Measurements on CoO (cubic) yield a melting point of 1805 °C. By experiment, one obtains for V5Si3 (tetragonal) a melting point of 2010 °C. By experiment, one obtains for UBe13 a melting point of 2000 °C. By experiment, one obtains for ZrCr2 a melting point of 1678 °C. Measurements on Hg2Au (incongruent) yield a melting point of 124 °C. Measurements on NbC0.92 (composition from lattice parameter) yield a melting point of 3420 °C. By experiment, one obtains for WO3 (β, orthorhombic) a melting point of 1473 °C. By experiment, one obtains for O2 (solid, triple point) a melting point of -218.81 °C.